composition	elastic constant C12 (measured) [GPa]
Cu (cubic, 298 K)	122.1
Cs2SO4 (orthorhombic, 293 K)	19.58
AlPO4 (berlinite, constant electric field, 298 K)	7.2
UPt3 (P63/mmc, hexagonal, 300 K)	144
TiO2 (P42/mnm, rutile, 298 K)	177.96
SiC (hexagonal (4H, 6H), one value given for both 4H and 6H)	95
NbO2 (low-temperature phase (distorted rutile), at low temperature)	93
SiO2 (α-quartz, constant electric field, adiabatic, 300 K)	7.1
Zn (P63/mmc, hcp, 77 K)	36.8
NaAlSi3O8 (low albite, x2 parallel to b, x1 perpendicular to b and c)	34
CuZn (β-brass)	102
CsCl (Pm-3m, CsCl structure, adiabatic, 298 K)	8.9
HgTe (F-43m, zincblende, 300 K)	35.8
Si (Fd-3m, cubic diamond, 298 K)	64
ZnS (P63mc, wurtzite, 298 K)	58
GaN (P63mc, wurtzite, 300 K)	160